Reported measurements

- LaNi4.0Al1.0H4.33 (from proton NMR jump rates, T1rho above minimum, for H): activation energy of diffusion (experimental) 440 meV
- Nb (low-temperature branch, below 250 K, for H): activation energy of diffusion (experimental) 68 meV
- LiFePO4 (olivine, for Li): activation energy of diffusion (experimental) 590 meV
- Zr2PdH1.94 (I4/mmm, C11b, for H, 260 to 540 K): activation energy of diffusion (experimental) 370 meV
- Cu (Fm-3m, fcc, for T): activation energy of diffusion (experimental) 378 meV
- LaNi5H6.0 (from proton NMR jump rates, T1rho above minimum, for H): activation energy of diffusion (experimental) 370 meV
- LaNi5.03H4.95 (β, for H, 215 to 301 K): activation energy of diffusion (experimental) 170 meV
- V (Im-3m, bcc, for H): activation energy of diffusion (experimental) 45 meV
- TiCr1.9H0.63 (C14, from proton NMR jump rates, T1rho above minimum, for H): activation energy of diffusion (experimental) 218 meV